Reported measurements

In the laboratory, Gd2O2S (Pr,Ce,F-doped) shows a density of 7.3 g/cm³. In the laboratory, Pb4(CO3)Cl6(H2O) (barstowite) shows a density of 5.77 g/cm³. In the laboratory, Mn0.5Co0.5P2 (Pnnm, loellingite, structure assignment uncertain, 298 K) shows a density of 5.06 g/cm³. According to lab measurements, Cu (polycrystal, commercial purity, as-supplied) has a density of 8.93 g/cm³. In the laboratory, S (native sulfur, from specific gravity) shows a density of 2.1 g/cm³. According to lab measurements, AgSCN (C2/c) has a density of 3.746 g/cm³. In the laboratory, CrK(SO4)2(H2O)12 shows a density of 1.81 g/cm³. According to lab measurements, NiSiF6(H2O)6 has a density of 2.13 g/cm³. In the laboratory, W2B shows a density of 17.09 g/cm³. In the laboratory, UO2 (face-centered cubic) shows a density of 10.96 g/cm³. In the laboratory, Ca2MgSi2O7 (P-421m, melilite, 298 K) shows a density of 2.9375 g/cm³. In the laboratory, KGdO2 (R-3m, powder, α-NaFeO2 type, directly measured, not X-ray density) shows a density of 5.65 g/cm³.